Reported measurements

Q: What refractive index has been measured for Na3AlF6 (at 589 nm, cryolite, single listed index)?
A: 1.34.